Laboratory data

By experiment, one obtains for Zn (for Ag, in the basal plane) a diffusion prefactor D0 of 0.45 cm²/s.
Measurements on Ta (for C, 1723 to 2473 K) yield a diffusion prefactor D0 of 0.0064 cm²/s.